GaAs (300 K) was studied experimentally, and its hole mobility equals 300 cm²/(V s).

GaP (F-43m, zincblende, high-purity, 300 K) was studied experimentally, and its hole mobility equals 150 cm²/(V s).

Si0.7Ge0.3 (film, 4.4e+20 carriers per cm³, degenerately boron-doped, MBE-grown on Si, Hall, 300 K) was studied experimentally, and its hole mobility equals 19 cm²/(V s).

As measured, GaAs (8.6e+15 carriers per cm³, p-type, neutron-transmutation doped, compensated, annealed 830 C, Hall, 298 K) is found to have a hole mobility of 242 cm²/(V s).

ZnO (film, 3e+17 carriers per cm³, p-type, grown at 400 C in N2O, Hall) was studied experimentally, and its hole mobility equals 0.8 cm²/(V s).

CuInS2 was studied experimentally, and its hole mobility equals 15 cm²/(V s).

As measured, C (Fd-3m, film, 2e+14 carriers per cm³, diamond, B-doped 4e18 cm-3, deuterated at 550 C, epilayer with structural defects) is found to have a hole mobility of 760 cm²/(V s).

Al0.37Ga0.63As (film, 4e+17 carriers per cm³, p-type, Zn-doped, LPE, Hall) was studied experimentally, and its hole mobility equals 99 cm²/(V s).